Reported measurements

Cd (at 9000 nm, polished, near-normal incidence) was studied experimentally, and its reflectance equals 98 %.
As measured, Ni (yellow light) is found to have a reflectance of 62 %.
MoS2 (molybdenite, white light (3050 K source), relative to pyrite 54.5%, mean over orientations, 298 K) was studied experimentally, and its reflectance equals 26 %.
Al (at 10600 nm) was studied experimentally, and its reflectance equals 96.9 %.
MnO2 (P42/mnm, at 625 nm, pyrolusite, unpolarised light, mean over natural mineral samples) was studied experimentally, and its reflectance equals 30.1 %.
TlFe2S3 (at 700 nm, picotpaulite, R1, lower reflectance of polished section) was studied experimentally, and its reflectance equals 29.2 %.
Cu2S (chalcocite, in air) was studied experimentally, and its reflectance equals 32.2 %.
As measured, PbAgSb3S6 (at 580 nm, R1, minimum polarisation) is found to have a reflectance of 35.5 %.
As measured, Cr (at 600 nm) is found to have a reflectance of 57 %.
As measured, Ag0.873Al0.127 (film, at 376 nm, α, 298 K) is found to have a reflectance of 68 %.
As measured, MnO2 (at 600 nm, pyrolusite, maximum) is found to have a reflectance of 30 %.
AuSb2 (aurostibite, polished ore mineral, visible light, rounded) was studied experimentally, and its reflectance equals 61 %.
As measured, Cu (red light, exact wavelength not stated; polished surface) is found to have a reflectance of 89 %.
As measured, Cu31S16 (P21/c, at 580 nm, djurleite, R2, higher of two polarisation values) is found to have a reflectance of 28.6 %.
S (at 3000 nm, polished surface) was studied experimentally, and its reflectance equals 8 %.
Al (at 250 nm) was studied experimentally, and its reflectance equals 92 %.